Values from experiment

- Sr (β, hP2, above 213 °C): unit cell (measured) a = 4.28 Å, c = 7.05 Å
- Cu2ZnSnS4 (I-4, powder, kesterite, stoichiometric, quenched from 750 C): unit cell (measured) a = 5.43 Å, c = 10.86 Å
- RbDy(SO4)2(H2O)4 (powder): unit cell (measured) a = 6.47 Å, b = 18.84 Å, c = 8.65 Å
- LaAlO3 (hexagonal axes): unit cell (measured) a = 5.36 Å, c = 13.11 Å